## I (293 K)
Measured results
thermal conductivity: 0.435 W/(m K)

## AgSbTe2 (lattice part, p-type)
Measured results
thermal conductivity: 0.6 W/(m K)

## LiNO3 (solid phase)
Measured results
thermal conductivity: 1.35 W/(m K)

## SiO2 (amorphous, fused silica substrate)
Measured results
thermal conductivity: 1.38 W/(m K)

## Fe0.894Cr0.100Mo0.006 (polycrystal, bcc, smoothed by linear fit, 330 K)
Measured results
thermal conductivity: 32.06 W/(m K)

## Fe (293 K)
Measured results
thermal conductivity: 74.4 W/(m K)

## Ni (293 K)
Measured results
thermal conductivity: 91.4 W/(m K)

## SiO2 (quartz, along c, 673 K)
Measured results
thermal conductivity: 4.34 W/(m K)

## SrMoO4 (along a, 300 K)
Measured results
thermal conductivity: 4 W/(m K)

## Ag0.5Pd0.5 (293 K)
Measured results
thermal conductivity: 33.5 W/(m K)

## Zr (673 K)
Measured results
thermal conductivity: 21.03 W/(m K)

## C (film, diamond, CVD diamond)
Measured results
thermal conductivity: 1800 W/(m K)

## Mo (273 K)
Measured results
thermal conductivity: 139 W/(m K)

## Au0.504Ag0.496 (approximate; composition converted from weight percent, 273 K)
Measured results
thermal conductivity: 61 W/(m K)

## Fe (pure, 293 K)
Measured results
thermal conductivity: 74.7 W/(m K)

## IrSb3 (skutterudite, approximate value)
Measured results
thermal conductivity: 16 W/(m K)

## H2O (polycrystal, hexagonal ice, 148 K)
Measured results
thermal conductivity: 4 W/(m K)

## Cu (273 K)
Measured results
thermal conductivity: 420 W/(m K)

## Mg (293 K)
Measured results
thermal conductivity: 143 W/(m K)

## MoS2 (film, 2 layers, CVD, in the basal plane, 300 K)
Measured results
thermal conductivity: 15.6 W/(m K)

## Zn (293 K)
Measured results
thermal conductivity: 112.2 W/(m K)

## Ag
Measured results
thermal conductivity: 418.8 W/(m K)

## Cd3As2 (lattice part, approximate, 300 K)
Measured results
thermal conductivity: 1 W/(m K)

## SiC (ceramic, sintered)
Measured results
thermal conductivity: 75 W/(m K)

## CeFe3CoSb12 (Im-3, polycrystal, 4.4e+21 carriers per cm³, filled skutterudite, total, 98% dense, 298 K)
Measured results
thermal conductivity: 1.9 W/(m K)

## Er2Zr2O7 (Fm-3m, ceramic, fluorite, corrected for 2-5% porosity, 873 K)
Measured results
thermal conductivity: 1.38 W/(m K)

## C (graphite, 352 K)
Measured results
thermal conductivity: 155 W/(m K)

## Mn3O4 (ceramic, bulk density 4.21 g/cm3, not fully dense, 310.9 K)
Measured results
thermal conductivity: 7.23 W/(m K)

## MgO (ceramic, not fully dense, bulk density 3.21 g/cm3, 311 K)
Measured results
thermal conductivity: 36.7 W/(m K)

## BaF2 (224 K)
Measured results
thermal conductivity: 20.1 W/(m K)

## Ga (Cmce, polycrystal, orthorhombic, 303 K)
Measured results
thermal conductivity: 33.49 W/(m K)

## SiO2 (amorphous, fused silica, Corning 7957)
Measured results
thermal conductivity: 1.255 W/(m K)